Laboratory data

| compound | standard entropy [cal/(mol K)], measured |
|---|---|
| CoO (298 K) | 12.7 |
| LiBr(H2O)1 (298 K) | 26.2 |
| Ru (298 K) | 6.82 |
| VOCl (FeOCl type, 298 K) | 18 |
| MnCl2 (R-3m, CdCl2 type, 298 K) | 28.25 |
| NaAlO2 (298 K) | 16.9 |
| KOH (298 K) | 19 |
| MnSO4 (298 K) | 26.8 |
| GaSb (ZnS type, 298 K) | 18.48 |
| PbMoO4 (298 K) | 39.7 |
| IrF6 (298 K) | 59.2 |
| MnF2 (powder, 298.15 K) | 22.25 |
| As (gray metal, 298 K) | 8.4 |
| Se (gray, 298 K) | 10.14 |
| As (metallic arsenic, 298 K) | 8.4 |
| FeS (iron-rich pyrrhotite, 298 K) | 14.41 |